Experimental results

- USi2 (298 K): standard entropy (experimental) 19.6 cal/(mol K)
- PbTe (altaite, 298 K): standard entropy (experimental) 26.26 cal/(mol K)
- Zn3P2 (298 K): standard entropy (experimental) 36 cal/(mol K)
- MgTiO3 (Cr2O3 type, 298 K): standard entropy (experimental) 17.8 cal/(mol K)
- Tl2O (298 K): standard entropy (experimental) 30 cal/(mol K)
- Fe5Al2Si3O10(OH)8 (daphnite (chamosite), 298 K): standard entropy (experimental) 140 cal/(mol K)
- In (face-centered tetragonal): standard entropy (experimental) 13.82 cal/(mol K)
- LiOH (298 K): standard entropy (experimental) 10.2 cal/(mol K)
- PbI2 (CdI2 type, 298 K): standard entropy (experimental) 41.8 cal/(mol K)
- Y (SOL-A, 298 K): standard entropy (experimental) 10.62 cal/(mol K)
- Zn3As2 (298 K): standard entropy (experimental) 40.162 cal/(mol K)
- SiC (β, 298 K): standard entropy (experimental) 3.97 cal/(mol K)
- NaAlSi3O8 (high albite (analbite), 298 K): standard entropy (experimental) 54.67 cal/(mol K)
- Co (hexagonal, 298 K): standard entropy (experimental) 7.18 cal/(mol K)
- TlI (α, 298 K): standard entropy (experimental) 30.52 cal/(mol K)
- UO2Cl2 (298 K): standard entropy (experimental) 36 cal/(mol K)
- AgF(H2O)2 (298 K): standard entropy (experimental) 41.8 cal/(mol K)
- Al2O3(H2O)3 (hydrargillite, 298 K): standard entropy (experimental) 33.51 cal/(mol K)
- AgO (298 K): standard entropy (experimental) 13.81 cal/(mol K)
- SiO2 (C2/c, coesite, 298.15 K): standard entropy (experimental) 9.3 cal/(mol K)
- VC0.887 (S298 - S0, without zero-point entropy, 298 K): standard entropy (experimental) 6.61 cal/(mol K)
- CuSO4(H2O)5 (chalcanthite, 298 K): standard entropy (experimental) 73 cal/(mol K)
- ThSi2 (298 K): standard entropy (experimental) 19.6 cal/(mol K)
- AuSb2 (298 K): standard entropy (experimental) 28.5 cal/(mol K)
- Ca(H2PO4)2 (precipitated): standard entropy (experimental) 45.3 cal/(mol K)
- Gd (α, 298 K): standard entropy (experimental) 16.24 cal/(mol K)
- Be: standard entropy (experimental) 2.28 cal/(mol K)
- S (α, 298 K): standard entropy (experimental) 7.62 cal/(mol K)
- LiOH (298.16 K): standard entropy (experimental) 10.23 cal/(mol K)
- NH4ClO4 (solid, 298 K): standard entropy (experimental) 44.02 cal/(mol K)
- Cr23C6 (298 K): standard entropy (experimental) 145 cal/(mol K)
- Al2O3 (corundum (α), 298 K): standard entropy (experimental) 12.186 cal/(mol K)